LaOCuSe is characterized by a gap of about 2.8 eV.

LaSi₅ is metallic, so its gap is 0 eV.